Reported measurements

By experiment, one obtains for AgBr a Frenkel pair formation energy of 1.13 eV. By experiment, one obtains for BaF2 (Fm-3m, fluorite, for F) a Frenkel pair formation energy of 2.2 eV. By experiment, one obtains for CaF2 (anion Frenkel pair formation enthalpy, for F, 910 to 1100 K) a Frenkel pair formation energy of 2.82 eV. By experiment, one obtains for AgBr (for Ag) a Frenkel pair formation energy of 1.29 eV. Measurements on Na2S (for Na) yield a Frenkel pair formation energy of 1.77 eV. Measurements on Li2O (for Li) yield a Frenkel pair formation energy of 2.5 eV. Measurements on CaF2 (anion Frenkel pair formation enthalpy, for F, 500 to 1000 K) yield a Frenkel pair formation energy of 2.71 eV. Measurements on AgI (hexagonal, for Ag) yield a Frenkel pair formation energy of 0.6 eV. By experiment, one obtains for BaF2 (Fm-3m, fluorite, approximate, anion Frenkel, for F) a Frenkel pair formation energy of 1.8 eV. By experiment, one obtains for AgCl (rock salt, approximate, for Ag) a Frenkel pair formation energy of 1.35 eV. By experiment, one obtains for TiO2 (cation Frenkel enthalpy, Nb-doped samples, derived from data at only two temperatures, for Ti) a Frenkel pair formation energy of 4.7 eV. By experiment, one obtains for UO2 (Fm-3m, fluorite, for O) a Frenkel pair formation energy of 3.4 eV. By experiment, one obtains for KNO3 (for K, 403 to 603 K) a Frenkel pair formation energy of 1.04 eV. By experiment, one obtains for SrF2 (Fm-3m, fluorite, for F) a Frenkel pair formation energy of 2.4 eV. By experiment, one obtains for AgBr (thick samples, for Ag) a Frenkel pair formation energy of 1.06 eV. Measurements on AgBr (enthalpy term of the Frenkel free enthalpy, for Ag) yield a Frenkel pair formation energy of 1.06 eV. By experiment, one obtains for ZnSb (assuming all carrier change is from Frenkel pairs, for Zn) a Frenkel pair formation energy of 0.5 eV. By experiment, one obtains for AgBr (cation Frenkel defect, enthalpy, for Ag) a Frenkel pair formation energy of 1.07 eV. Measurements on AgCl yield a Frenkel pair formation energy of 1.6 eV. Measurements on PbF2 (Fm-3m, fluorite, anion Frenkel pair, from intrinsic and extrinsic slopes, for F) yield a Frenkel pair formation energy of 0.92 eV. Measurements on CaF2 (for F) yield a Frenkel pair formation energy of 2.71 eV. Measurements on AgBr (enthalpy term of the linear-in-T free enthalpy, macrocrystals, for Ag) yield a Frenkel pair formation energy of 1.06 eV. Measurements on Fe (α, electron irradiated, for Fe) yield a Frenkel pair formation energy of 6.6 eV.